{"formula": "Na2Al2Si3O10(H2O)2 (Fdd2, at 589 nm, natrolite, greatest principal value)", "source": "measured", "refractive index": 1.5}
{"formula": "Ca7(PO4)2(SiO4)2 (at 589 nm, least principal value)", "source": "measured", "refractive index": 1.7}
{"formula": "Mg3Si4O10(OH)2 (at 589 nm, talc, middle principal value)", "source": "measured", "refractive index": 1.6}
{"formula": "Gd2O3 (film, at 600 nm)", "source": "measured", "refractive index": 1.8}